PbMg0.24Nb0.48Ti0.28O3 (tetragonal perovskite) | measured | ferroelectric Curie temperature 160 °C
K0.538Na0.462NbO3 (tetragonal-cubic transition, at 10 kHz) | measured | ferroelectric Curie temperature 427 °C
BiFeO3 | measured | ferroelectric Curie temperature 820 °C
(BiFeO3)0.66(BaTiO3)0.3(BiMg0.5Ti0.5O3)0.04 | measured | ferroelectric Curie temperature 482 °C
CaBi4Ti4O15 (Cmc21, ceramic, Aurivillius) | measured | ferroelectric Curie temperature 790 °C
PbSc0.5Ta0.5O3 (perovskite, approximate, first-order transition) | measured | ferroelectric Curie temperature 25 °C
Bi0.7Ba0.3Fe0.65Ti0.325Zn0.025O3 (ceramic, doped with 1 mol% MnO2) | measured | ferroelectric Curie temperature 529 °C
Pb0.952Ba0.024Sr0.024(Sc0.5Nb0.5)0.16(Mg0.3333Nb0.6667)0.17(Ni0.3333Nb0.6667)0.17Zr0.13Ti0.37O3 (ceramic, perovskite) | measured | ferroelectric Curie temperature 153 °C
Pb(Zr0.975Ti0.025)O3 (ceramic, with 1 wt% Nb2O5 added) | measured | ferroelectric Curie temperature 215 °C
Gd2(MoO4)3 | measured | ferroelectric Curie temperature 159 °C
RbLiSO4 (upper limit of ferroelectric phase IV, stable 166-188 C) | measured | ferroelectric Curie temperature 188 °C
K0.455Na0.545NbO3 (tetragonal-cubic transition, at 10 kHz) | measured | ferroelectric Curie temperature 435 °C